Values from experiment

| composition | melting point [°C], experimental |
|---|---|
| CdTe (zincblende) | 1090 |
| PH3 | -134 |